Values from experiment

Researchers measured MnO (manganosite) and found that its density is 5.4 g/cm³.

Researchers measured BaB2O4 and found that its density is 3.7 g/cm³.

When CuF2(H2O)2 is measured, the density is 2.9 g/cm³.

Researchers measured Be3Al2Si6O18 (beryl, natural aquamarine) and found that its density is 2.7 g/cm³.

When MgTe (P63mc, wurtzite) is measured, the density is 3.9 g/cm³.

When Na(NH4)HPO4(H2O)4 (stercorite) is measured, the density is 1.6 g/cm³.

Researchers measured FeAlPO4(OH)2(H2O) (childrenite, pure Fe end member) and found that its density is 3.2 g/cm³.

Researchers measured Bi (298 K) and found that its density is 9.9 g/cm³.

Researchers measured K2Mn(SO4)2 and found that its density is 3 g/cm³.

Researchers measured Eu3(BO3)2 (R-3c, rhombohedral) and found that its density is 6.3 g/cm³.

Researchers measured Ca(UO2)(CO3)2(H2O)5 (zellerite, measured specific gravity) and found that its density is 3.2 g/cm³.

When CuHgSCl (orthorhombic, experimental density, 298 K) is measured, the density is 6.2 g/cm³.

When Eu2(SO4)3 (sample not very pure, 296 K) is measured, the density is 4 g/cm³.

Researchers measured W3Si and found that its density is 16 g/cm³.

When U (α, 478 K) is measured, the density is 19 g/cm³.

Researchers measured Pb(HSeO3)2 (orthorhombic, calculated from X-ray cell) and found that its density is 5.2 g/cm³.

When NO2ClO4 (solid) is measured, the density is 2.2 g/cm³.

Researchers measured ZnGa2Se4 (tetragonal, calculated from X-ray cell) and found that its density is 5.2 g/cm³.

When Mg(H3O)2(UO2SiO4)2(H2O)4 (C2/m, sklodowskite) is measured, the density is 3.6 g/cm³.

Researchers measured NaCaB5O9(H2O)8 (ulexite, specific gravity) and found that its density is 2 g/cm³.

Researchers measured Ge (293 K) and found that its density is 5.4 g/cm³.

When Na2ZrSi3O9(H2O)2 (gaidonnayite) is measured, the density is 2.7 g/cm³.

Researchers measured Tm (hexagonal, 298 K) and found that its density is 9.3 g/cm³.

When SiC (ceramic, sintered, then hot isostatically pressed) is measured, the density is 3.2 g/cm³.

Researchers measured RaBr2 and found that its density is 5.8 g/cm³.

Researchers measured (NH3OH)NO3 (solid, 293 K) and found that its density is 1.8 g/cm³.

Researchers measured Hg(CN)2 and found that its density is 4 g/cm³.

When PtCl4(NH3)2 (trans isomer) is measured, the density is 3.3 g/cm³.

Researchers measured Cu8SiS6 (orthorhombic, directly measured density) and found that its density is 5 g/cm³.

When K3C60 (Fm-3m, fcc, crystallographic density, 300 K) is measured, the density is 1.9 g/cm³.

Researchers measured Cd(ClO4)2(H2O)6 (hexagonal, 298 K) and found that its density is 2.4 g/cm³.

When Pd14Ag2Te9 (I4/m, lukkulaisvaaraite, measured on synthetic sample) is measured, the density is 9.9 g/cm³.